Laboratory data

Co0.572Ga0.428 (polycrystal, for Co, 1193 to 1345 K) was studied experimentally, and its activation energy of diffusion equals 276 kJ/mol.

As measured, Ag (for Pb, 973 to 1208 K) is found to have an activation energy of diffusion of 160 kJ/mol.

Ti (polycrystal, β, second term (Q2) of two-exponential fit, for Mn, 1203 to 1923 K) was studied experimentally, and its activation energy of diffusion equals 141 kJ/mol.

MoO3 (for O) was studied experimentally, and its activation energy of diffusion equals 203 kJ/mol.

Zr (Im-3m, polycrystal, β, for W, 1173 to 1523 K) was studied experimentally, and its activation energy of diffusion equals 234 kJ/mol.

As measured, Fe (Im-3m, α, bcc, interstitial diffusion, for C) is found to have an activation energy of diffusion of 84 kJ/mol.

As measured, Pt (polycrystal, for Co, 1023 to 1323 K) is found to have an activation energy of diffusion of 311 kJ/mol.

Al0.2529Ni0.7471 (polycrystal, for Ni, 1273 to 1623 K) was studied experimentally, and its activation energy of diffusion equals 303 kJ/mol.